Reported measurements

composition, source, bond length [Å]
"Cs2TcOCl5 (axial Cl, trans to oxide, for Tc-Cl)", lab-measured, 2.5
"Fe2SiO4 (Pnma, olivine, second Fe site, two of six bonds, for Fe-O)", lab-measured, 2.289